compound, source, diffusion prefactor D0 [cm²/s]
"U (γ, for Co, 1050 to 1350 K)", measured, 0.00035
"Au0.95Pt0.05 (intrinsic diffusion in a concentration gradient, for Au, 1198 to 1328 K)", measured, 0.32
"Li (polycrystal, purity listed as 92.5%, for Ag, 338 to 434 K)", measured, 0.37
"Fe0.8025Cr0.1975 (polycrystal, α, ferromagnetic, for Fe, 848 to 919 K)", measured, 0.65